In the laboratory, Na (heat of sublimation to atoms at 25 C, 298 K) shows a cohesive energy of 25.9 kcal/mol.

According to lab measurements, Co (enthalpy of formation of gaseous atoms) has a cohesive energy of 101 kcal/mol.

In the laboratory, Al (heat of sublimation at melting point) shows a cohesive energy of 77.6 kcal/mol.

In the laboratory, K (heat of sublimation of the metal, 298 K) shows a cohesive energy of 21.5 kcal/mol.

In the laboratory, Am (enthalpy of atomisation at 298 K, 298 K) shows a cohesive energy of 63 kcal/mol.

In the laboratory, Ni (sublimation enthalpy at 298 K, recommended value, 298 K) shows a cohesive energy of 101.26 kcal/mol.

According to lab measurements, Sn (Fd-3m, grey tin, diamond structure, enthalpy of atomisation at 298 K, 298 K) has a cohesive energy of 72 kcal/mol.

According to lab measurements, Ir (sublimation enthalpy at 298 K, 298 K) has a cohesive energy of 165 kcal/mol.

In the laboratory, GaN shows a cohesive energy of 204.8 kcal/mol.

In the laboratory, Sc (standard enthalpy of atomization at 298 K, 298 K) shows a cohesive energy of 93 kcal/mol.

In the laboratory, Cs (heat of sublimation, 298 K) shows a cohesive energy of 18.8 kcal/mol.

In the laboratory, Zr (P63/mmc, hcp, enthalpy of atomization, 298 K) shows a cohesive energy of 145.4 kcal/mol.

In the laboratory, Pa (enthalpy of atomisation at 298 K, 298.15 K) shows a cohesive energy of 145 kcal/mol.

According to lab measurements, Mo (heat of formation of gaseous atoms) has a cohesive energy of 159 kcal/mol.

In the laboratory, Cs (sublimation energy of the metal) shows a cohesive energy of 19.1 kcal/mol.

According to lab measurements, Os (heat of atomization, 300 K) has a cohesive energy of 187 kcal/mol.

According to lab measurements, Dy (enthalpy of atomisation at 298 K, 298 K) has a cohesive energy of 68.5 kcal/mol.

According to lab measurements, KF has a cohesive energy of 175.8 kcal/mol.

According to lab measurements, Cd (P63/mmc, hcp, latent heat of sublimation) has a cohesive energy of 26.5 kcal/mol.

According to lab measurements, Cs (heat of formation of gaseous atoms) has a cohesive energy of 19 kcal/mol.

In the laboratory, Y (heat of atomisation) shows a cohesive energy of 101.4 kcal/mol.

According to lab measurements, In (heat of sublimation at 25 C, 298 K) has a cohesive energy of 57 kcal/mol.

According to lab measurements, Na2S (Fm-3m, antifluorite) has a cohesive energy of 207.4 kcal/mol.

In the laboratory, Sr (Fm-3m, fcc, latent heat of sublimation) shows a cohesive energy of 39.2 kcal/mol.